[measured] KXeO3F (shorter of two bridging Xe-F bonds, for Xe-F): bond length = 2.36 Å
[measured] NiBr2(H2O)6 (for Ni-O): bond length = 2 Å
[measured] CaCo2P2 (I4/mmm, ThCr2Si2 type, for P-P): bond length = 2.45 Å
[measured] MnP4 (P-1, 2L triclinic, average, P atoms with three P neighbours, for P-P): bond length = 2.239 Å
[measured] Al2O3 (R-3c, α (corundum), mean Al-O distance, for Al-O): bond length = 1.92 Å
[measured] TiO2 (P42/mnm, rutile, four nearest O atoms, for Ti-O): bond length = 1.949 Å
[measured] K3BrO (for K-Br): bond length = 3.69 Å
[measured] ZrAl (Cmcm, for Zr-Al): bond length = 2.89 Å
[measured] BN (graphite-like hexagonal layered, for B-N, in the basal plane): bond length = 1.45 Å
[measured] MoSe2 (CdX2 type (layered), for Mo-Se): bond length = 2.527 Å
[measured] Na2ClB(OH)4 (teepleite, for Na-O): bond length = 2.51 Å
[measured] CoSn (P6/mmm, CoSn type (hP6), for Sn-Sn): bond length = 3.05 Å